SnSe2 (P-3m1, polycrystal, CdI2 type, n-type, ball-milled, before Ag doping, 298 K) was studied experimentally, and its electron mobility equals 1.58 cm²/(V s).
As measured, Ge0.07GaN (P63mc, film, 5e+17 carriers per cm³, wurtzite, n-type, sputtered at 300 C and 120 W, N-deficient, Hall) is found to have an electron mobility of 11 cm²/(V s).
GaSb (F-43m, 77 K) was studied experimentally, and its electron mobility equals 6000 cm²/(V s).
SnO2 (film, doped with 7.0 mole % Sb, spray hydrolysis at 650 C, Hall) was studied experimentally, and its electron mobility equals 8 cm²/(V s).
As measured, InN (P63mc, film, 3.2e+17 carriers per cm³, wurtzite, undoped n-type single-crystal film) is found to have an electron mobility of 2160 cm²/(V s).
As measured, Al0.48In0.52As (F-43m, zincblende, 300 K) is found to have an electron mobility of 4600 cm²/(V s).
CdTe (film, undoped n-type, highest value, reached at low temperature, Hall) was studied experimentally, and its electron mobility equals 6600 cm²/(V s).
Fe2O3 (approximate value, 298 K) was studied experimentally, and its electron mobility equals 0.1 cm²/(V s).
In2O3 (film, 3e+19 carriers per cm³, doped with 1 at.% Mo, sprayed polycrystalline film, Hall) was studied experimentally, and its electron mobility equals 10.79 cm²/(V s).
As measured, C (Fd-3m, diamond, largest measured, nearly pure, 300 K) is found to have an electron mobility of 1800 cm²/(V s).
InP (film, MOVPE layer, solid red phosphorus source, approximate, 300 K) was studied experimentally, and its electron mobility equals 3600 cm²/(V s).
As measured, SiC (α (hexagonal), approximate) is found to have an electron mobility of 500 cm²/(V s).
PbTe (impurity-free, nondegenerate, Hall, 300 K) was studied experimentally, and its electron mobility equals 1400 cm²/(V s).
C (film, diamond, P-doped (001) film) was studied experimentally, and its electron mobility equals 400 cm²/(V s).
InP (n-type, Si-implanted layer, 2.5e16 cm-3 Si, annealed, strongly compensated by Fe, lowest-Fe ingot, Hall, 300 K) was studied experimentally, and its electron mobility equals 2300 cm²/(V s).
GaN (film, n-type, Mg-implanted 120 keV 1e13 cm-2, annealed 1250 C, residual implantation damage, in the basal plane, Hall) was studied experimentally, and its electron mobility equals 97 cm²/(V s).
InN was studied experimentally, and its electron mobility equals 3200 cm²/(V s).
AlP (highest experimental value, Hall, 77 K) was studied experimentally, and its electron mobility equals 30 cm²/(V s).
InAs (F-43m, zincblende, lattice mobility) was studied experimentally, and its electron mobility equals 22600 cm²/(V s).
ZnO (film, 1.4e+20 carriers per cm³, F-doped, ALD film grown at 140 C, Hall) was studied experimentally, and its electron mobility equals 24.2 cm²/(V s).
As measured, SrMoO3 (film, 3.2e+22 carriers per cm³, perovskite, metallic thin film, 300 K) is found to have an electron mobility of 11 cm²/(V s).
PbZn0.01Se (polycrystal, 3.5e+19 carriers per cm³, face-centred cubic, n-type, Hall, 300 K) was studied experimentally, and its electron mobility equals 693 cm²/(V s).
InGaO3 (amorphous, film, 1e+18 carriers per cm³, approximate, 50% Ga cation content, Hall, 298 K) was studied experimentally, and its electron mobility equals 1 cm²/(V s).
GaAs (3.2e+16 carriers per cm³, n-type, undoped, annealed at 800 C, not irradiated, Hall, 300 K) was studied experimentally, and its electron mobility equals 4350 cm²/(V s).
As measured, GaAs (typical value, low doping, 300 K) is found to have an electron mobility of 8500 cm²/(V s).
As measured, Si (2.5e+15 carriers per cm³, n-type, 300 K) is found to have an electron mobility of 1500 cm²/(V s).
GaAs (film, 1.1e+14 carriers per cm³, n-type epitaxial film, MOVPE on GaAs, Hall, 300 K) was studied experimentally, and its electron mobility equals 7500 cm²/(V s).
InAs0.7P0.3 (film, n-type, 5e15 to 1e16 per cm3, single-crystal epitaxial film 50-150 um thick, 300 K) was studied experimentally, and its electron mobility equals 7000 cm²/(V s).
GaAs (film, 4e+16 carriers per cm³, n-type, MOCVD, V/III 4, 77 K) was studied experimentally, and its electron mobility equals 1913 cm²/(V s).
As measured, Si (1e+16 carriers per cm³, n-type, carriers is donor density, 300 K) is found to have an electron mobility of 1200 cm²/(V s).
As measured, Si (Fd-3m, diamond, near-intrinsic, drift, 77 K) is found to have an electron mobility of 21000 cm²/(V s).
ZnIn2Se4 (I-4, defect chalcopyrite, 298 K) was studied experimentally, and its electron mobility equals 35 cm²/(V s).